- FeTe: density (measured) 6.8 g/cm³
- LiNbO3 (congruent composition, 48.5 mol% Li2O): density (measured) 4.646 g/cm³
- N3P3Cl2Br4 (Pnma, X-ray density from lattice constants): density (measured) 2.83 g/cm³
- EuAl4: density (measured) 3.997 g/cm³
- FeCO3 (R-3c, siderite): density (measured) 3.937 g/cm³
- NH4Br (Fm-3m, β, NaCl type, 523 K): density (measured) 1.97 g/cm³
- Pb0.88La0.12(Zr0.65Ti0.35)0.97O3 (ceramic): density (measured) 7.74 g/cm³
- MgAl2(PO4)2(OH)2 (lazulite): density (measured) 3.1 g/cm³
- Mg2Al4Si5O18 (ceramic, cordierite, theoretical (pore-free) density, 298 K): density (measured) 2.52 g/cm³
- Na6TiH2Si6O18 (kazakovite): density (measured) 2.84 g/cm³
- NbCl5 (monoclinic, 298 K): density (measured) 2.78 g/cm³
- La13Ga8Sb21 (hexagonal, calculated from X-ray cell): density (measured) 6.903 g/cm³
- PbSnS2 (teallite, 298 K): density (measured) 6.5 g/cm³
- PuC: density (measured) 13.52 g/cm³
- CuSO4(H2O)5 (chalcanthite, given as specific gravity): density (measured) 2.286 g/cm³
- Al (commercial purity, 99.0% Al): density (measured) 2.7 g/cm³